By experiment, one obtains for Mo (bcc, for Mo) a diffusion prefactor D0 of 0.1 cm²/s.

By experiment, one obtains for CdAu (for Cd, 573 to 863 K) a diffusion prefactor D0 of 0.23 cm²/s.